Laboratory data

Experiment gives SiO2 (amorphous, siloxane (Si-O-Si) surface) a mean surface energy of 0.26 J/m².